Experiments find that Nb (isothermal) has a pressure derivative of the bulk modulus of 4.1.
Experiment gives NaCl (298 K) a pressure derivative of the bulk modulus of 5.3.
Experiments find that KI (6-coordinated) has a pressure derivative of the bulk modulus of 5.4.
Experiments find that NaAlSi2O6 (C2/c, jadeite) has a pressure derivative of the bulk modulus of 4.4.
Experiments find that Mg2SiO4 (Pnma, powder, forsterite) has a pressure derivative of the bulk modulus of 4.
Experiment gives GaSb (4-coordinate) a pressure derivative of the bulk modulus of 4.8.